Reported measurements

CuPb(SO4)(OH)2 (linarite) was studied experimentally, and its unit cell equals a = 9.682 Å.
As measured, RuSbS (arsenopyrite type, 298 K) is found to have a unit cell of c = 6.198 Å.
AlSi5N7O (β) was studied experimentally, and its unit cell equals c = 2.95 Å.
CaSO4 (anhydrite) was studied experimentally, and its unit cell equals a = 6.241 Å, b = 6.993 Å, c = 7.002 Å.
As measured, Nb2O5 (M, β-monoclinic) is found to have a unit cell of a = 20.28 Å.
Sr9Cd4Bi9 (Ca9Mn4Bi9 type) was studied experimentally, and its unit cell equals a = 23.47 Å, b = 13.27 Å, c = 4.89 Å.
As measured, LuO(OH) (monoclinic) is found to have a unit cell of a = 5.84 Å, b = 3.55 Å, c = 4.23 Å.
Hg3S2ZrCl6 (monoclinic) was studied experimentally, and its unit cell equals a = 12.908 Å, b = 7.35 Å, c = 6.622 Å.
Ga2Se3 (α, cubic) was studied experimentally, and its unit cell equals a = 5.44 Å.
As measured, NaNbO3 (Pm-3m, phase I, cubic, approximate, high-temperature phase) is found to have a unit cell of a = 3.93 Å.
BaSe (cubic, 298 K) was studied experimentally, and its unit cell equals a = 6.6 Å.
Li3N (P6/mmm, hexagonal) was studied experimentally, and its unit cell equals a = 3.652 Å, c = 3.866 Å.
As measured, Pb6Sb14S27 (P63, zinckenite, subcell; true c is doubled) is found to have a unit cell of c = 4.333 Å.
As measured, ThCu3Mn4O12 (powder, cubic perovskite-like) is found to have a unit cell of a = 7.359 Å.
Li4Ti5O12 (Fd-3m, film, spinel, PLD film annealed at 800 C) was studied experimentally, and its unit cell equals a = 8.375 Å.
Bi2Ca2Sr6(PO4)6O2 (P63/m, apatite) was studied experimentally, and its unit cell equals a = 9.669 Å, c = 7.209 Å.
KTaO3 (cubic) was studied experimentally, and its unit cell equals a = 3.989 Å.
As measured, SmCo12B6 (R-3m, SrNi12B6 type) is found to have a unit cell of a = 9.47 Å, c = 7.458 Å.
SrRuO3 (orthorhombic perovskite, Pnma) was studied experimentally, and its unit cell equals a = 5.533 Å, b = 7.847 Å, c = 5.569 Å.
Mg1.8Fe0.4Sn0.8O4 (Fd-3m, spinel, quenched from 900 C) was studied experimentally, and its unit cell equals a = 8.582 Å.
Ge3ZnMgO8 (ordered spinel) was studied experimentally, and its unit cell equals a = 8.214 Å.
Ba5(H2O)32Zn5SnSe4(SnSe4)4 (monoclinic) was studied experimentally, and its unit cell equals a = 25.231 Å, b = 24.776 Å, c = 25.396 Å.
As measured, Mn7SbAsO12 (manganostibite) is found to have a unit cell of a = 8.72 Å, b = 18.85 Å, c = 6.06 Å.
As measured, Ni(OH)1.5(NO3)0.5 (hydroxynitrate II, single-layer lattice) is found to have a unit cell of a = 6.2 Å, c = 13.82 Å.
As measured, Hf2SnN (P63/mmc) is found to have a unit cell of a = 3.3 Å, c = 14.3 Å.
As measured, Sr(Co0.33Ta0.67)O3 (hexagonal ordered perovskite, Ba(Sr0.33Ta0.67)O3 structure) is found to have a unit cell of a = 5.63 Å, c = 6.937 Å.
As measured, PbI2 (P-3m1, CdI2 type) is found to have a unit cell of a = 4.54 Å.
NaZnAs (cubic fluorite-like) was studied experimentally, and its unit cell equals a = 5.912 Å.
(Ba0.85Sr0.15)(Ti0.85Zr0.15)O3 (ceramic, tetragonal perovskite, coexists with cubic phase, nominal composition) was studied experimentally, and its unit cell equals a = 4.017 Å, c = 4.026 Å.
As measured, MnAl(PO3OH)2(OH)(H2O)6 (sinkankasite, triclinic) is found to have a unit cell of a = 9.58 Å.
Li0.5Fe2V0.5O4 (spinel, slowly cooled) was studied experimentally, and its unit cell equals a = 8.349 Å.
As measured, MgCO3(H2O)5 (lansfordite) is found to have a unit cell of a = 12.48 Å, c = 7.34 Å.